Experimental results

Experiments find that Ni0.88Cr0.12 (for Ni) has an activation energy of diffusion of 73.5 kcal/mol.
Experiments find that U (Im-3m, γ, for Cu) has an activation energy of diffusion of 24.1 kcal/mol.
Experiment gives Co0.799Ni0.201 (for Ni, 1137 to 1261 K) an activation energy of diffusion of 69.7 kcal/mol.
Experiment gives Ti (α, chemical diffusion, dilute solute, for C, 1009 to 1108 K) an activation energy of diffusion of 43.5 kcal/mol.